{"formula": "Y0.33Fe0.67 (amorphous, film, evaporated film, no well-defined magnetic transition)", "source": "experimental", "saturation moment per atom [μB]": 0.13}
{"formula": "Fe0.681Mn0.070Al0.249 (disordered, disordered alloy)", "source": "experimental", "saturation moment per atom [μB]": 1.18}
{"formula": "Ni (saturation moment at absolute zero, 0 K)", "source": "experimental", "saturation moment per atom [μB]": 0.61}
{"formula": "Sm3Fe24.0Cr5.0H4.2 (C2/m, powder, 4.2 K)", "source": "experimental", "saturation moment per atom [μB]": 1.04}
{"formula": "YFe10Cr2 (I4/mmm, ThMn12 type, 4.2 K)", "source": "experimental", "saturation moment per atom [μB]": 1.282}
{"formula": "CuFe2O4 (spinel, slowly cooled, 0 K)", "source": "experimental", "saturation moment per atom [μB]": 0.186}
{"formula": "Co2FeAl0.5Si0.5 (film, Heusler, epitaxial film)", "source": "experimental", "saturation moment per atom [μB]": 1.38}
{"formula": "MnFe2O4 (Fd-3m, spinel, inversion parameter 0.07)", "source": "experimental", "saturation moment per atom [μB]": 0.657}